Researchers measured Al5BO9 (ceramic, 99% dense, 298 K) and found that its thermal conductivity is 4.96 W/(m K).